Values from experiment

When Ba10(CrO4)6Cl2 (P63/m, apatite) is measured, the unit cell is a = 10.511 Å. Researchers measured Mg7AlFe(OH)18Ca(SO4)2(H2O)12 (wermlandite) and found that its unit cell is a = 9.303 Å, c = 22.57 Å. When RuSbS (arsenopyrite type, 298 K) is measured, the unit cell is b = 6.144 Å. When Bi4V2O11 (I4/mmm, γ, tetragonal, high-temperature phase, measured at elevated temperature) is measured, the unit cell is a = 3.988 Å, c = 15.42 Å. When LiMg0.5Mn1.5O4 (spinel, superstructure on octahedral sites) is measured, the unit cell is a = 8.18 Å. When Gd3Fe5O12 (Ia-3d, garnet, 298 K) is measured, the unit cell is a = 12.479 Å. When Mg2Al4Si5O18 (α-cordierite (orthorhombic)) is measured, the unit cell is a = 9.7 Å, b = 17.1 Å, c = 9.3 Å. Researchers measured Cs0.32WO3 (powder, hexagonal tungsten bronze) and found that its unit cell is a = 7.42 Å, c = 7.63 Å. Researchers measured Ti3Sb (Pm-3n, Cr3Si type (A15)) and found that its unit cell is a = 5.219 Å. Researchers measured BaTiO3 (tetragonal perovskite, 298 K) and found that its unit cell is a = 3.997 Å, c = 4.037 Å. When La3Ni2B2N2.9 (polycrystal, tetragonal, 180 K) is measured, the unit cell is a = 3.714 Å, c = 20.51 Å. When CaPuF6 (P-3c1, LaF3 type) is measured, the unit cell is a = 6.918 Å, c = 7.097 Å.